Values from experiment

Fe (chemically pure, 293 K) was studied experimentally, and its thermal conductivity equals 0.73 W/(cm K). C (Fd-3m, film, diamond, CVD film, sample SQ-X, round robin mean, 35% scatter) was studied experimentally, and its thermal conductivity equals 14.9 W/(cm K). As measured, SiC (β) is found to have a thermal conductivity of 5 W/(cm K). As measured, InP (polycrystal, n-type, n = 2e16 cm-3 at 77 K, 80 K) is found to have a thermal conductivity of 4.7 W/(cm K). CaY2Mg2Ge3O12 (Ia-3d, garnet) was studied experimentally, and its thermal conductivity equals 0.06 W/(cm K). As measured, NaF (Fm-3m, rocksalt, 298 K) is found to have a thermal conductivity of 0.184 W/(cm K). As measured, KBr (amalgam contact, 78.2 K) is found to have a thermal conductivity of 0.142 W/(cm K). W (at least 99.9% pure, 10 K) was studied experimentally, and its thermal conductivity equals 82.4 W/(cm K).